Values from experiment

compound & method & refractive index \\
\hline
BaSO4 (Pnma, at 589 nm, barite, mean of the principal indices) & experiment & 1.64 \\
CaSO4(H2O)2 (at 535 nm, gypsum, middle principal value, 378 K) & experiment & 1.5213 \\
UO3(H2O) (Pbca, at 589 nm, β, least principal value) & experiment & 1.735 \\
SiC (at 589 nm, uniaxial polytype, not named, in the basal plane) & experiment & 2.6488 \\